Experiment gives CdS0.6Se0.4 (CdSe-like mode of two-mode mixed crystal) a zone-centre LO phonon of 196 cm⁻¹.
Experiments find that ZnO (P63mc, wurtzite, A1, along c, 298 K) has a zone-centre LO phonon of 576 cm⁻¹.
Experiments find that CsCl (Pm-3m, CsCl type) has a zone-centre LO phonon of 165 cm⁻¹.
Experiment gives RbCl (at 5 K or lower, 5 K) a zone-centre LO phonon of 182 cm⁻¹.
Experiment gives ZnS (F-43m, zincblende, 300 K) a zone-centre LO phonon of 349 cm⁻¹.
Experiments find that CsCl has a zone-centre LO phonon of 168 cm⁻¹.
Experiment gives CaF2 a zone-centre LO phonon of 463 cm⁻¹.
Experiments find that KCl has a zone-centre LO phonon of 216 cm⁻¹.
Experiment gives NiO (Fm-3m, rock-salt) a zone-centre LO phonon of 542 cm⁻¹.
Experiment gives ZnTe (F-43m, zincblende, 298 K) a zone-centre LO phonon of 206 cm⁻¹.
Experiment gives In0.53Ga0.47As (F-43m, film, zincblende, GaAs-type mode) a zone-centre LO phonon of 270.5 cm⁻¹.
Experiment gives Si (298 K) a zone-centre LO phonon of 521 cm⁻¹.
Experiment gives BaSe a zone-centre LO phonon of 156 cm⁻¹.
Experiment gives AlSb (F-43m, zincblende) a zone-centre LO phonon of 340 cm⁻¹.
Experiments find that PbTe (1.2 K) has a zone-centre LO phonon of 114 cm⁻¹.
Experiments find that CdSe0.35Te0.65 (F-43m, zincblende, CdTe-like mode, 300 K) has a zone-centre LO phonon of 158 cm⁻¹.